Measured properties

By experiment, one obtains for V (bcc, for V) an activation energy of diffusion of 3.2 eV. Measurements on Fe (Im-3m, bcc, from Snoek relaxation time, dilute interstitial solute, for C) yield an activation energy of diffusion of 0.87 eV. By experiment, one obtains for Co (self-diffusion, for Co) an activation energy of diffusion of 2.9054 eV. Measurements on Ta (α, for H, 253 to 573 K) yield an activation energy of diffusion of 0.14 eV. Measurements on Ti0.95Fe0.05 (beta, for Fe, 1198 to 1473 K) yield an activation energy of diffusion of 1.7172 eV. Measurements on KF (only one region observed, trapping at vacancies likely, for Ar) yield an activation energy of diffusion of 1.8 eV. By experiment, one obtains for PbS (n-type, excess Pb at least 1e18 cm-3, for Pb, 773 to 1073 K) an activation energy of diffusion of 1.35 eV. By experiment, one obtains for Si3N4 (amorphous, for N) an activation energy of diffusion of 3.6 eV. Measurements on GaSb (for Ga, 923 to 973 K) yield an activation energy of diffusion of 3.14 eV. Measurements on Ge (for B, 1043 to 1123 K) yield an activation energy of diffusion of 4.54 eV. Measurements on Si (for Ge, 1148 to 1573 K) yield an activation energy of diffusion of 5.35 eV. By experiment, one obtains for AgI (α, for Cu) an activation energy of diffusion of 0.098 eV. Measurements on Mg2SiO4 (MgSiO3 buffered, for Mg, along [001], 1373 to 1723 K) yield an activation energy of diffusion of 3.64 eV. By experiment, one obtains for C (graphite, for C) an activation energy of diffusion of 7.1 eV. By experiment, one obtains for Si (rapid thermal processing, from doped polysilicon layer, for As, along [100], 1323 to 1423 K) an activation energy of diffusion of 4.2 eV. Measurements on GaAs (for Si) yield an activation energy of diffusion of 2.6 eV. By experiment, one obtains for Ge (for Ge, 1039 to 1201 K) an activation energy of diffusion of 2.98 eV. Measurements on Pt (for Pt) yield an activation energy of diffusion of 2.89 eV. Measurements on Fe (bcc, for Fe) yield an activation energy of diffusion of 2.4934 eV. Measurements on Si (intrinsic, for As) yield an activation energy of diffusion of 4.1 eV. Measurements on Fe (dilute, paramagnetic range below 911 C, for P, 1033 to 1184 K) yield an activation energy of diffusion of 2.2052 eV. Measurements on LiAgSO4 (bcc, for Li) yield an activation energy of diffusion of 0.52 eV. By experiment, one obtains for Ag (for Ag) an activation energy of diffusion of 1.9817 eV. Measurements on ZnO (substitutional (aligned) Ag, ion implanted, for Ag, along [10-11], 1123 to 1323 K) yield an activation energy of diffusion of 1.11 eV.